Values from experiment

| composition | density [g/cm³], measured |
|---|---|
| WO3 (α, theoretical (X-ray) density) | 7.29 |